Measured properties

According to lab measurements, Rh (face-centered cubic) has a work function of 4.8 eV.